Laboratory data

Cr42Mn58 | lab-measured | magnetic order antiferromagnetic
Zn0.94V0.06O (powder, observed at room temperature, 298 K) | lab-measured | magnetic order ferromagnetic
Er (at low temperature) | lab-measured | magnetic order ferromagnetic
GdGa (Cmcm, CrB type) | lab-measured | magnetic order ferromagnetic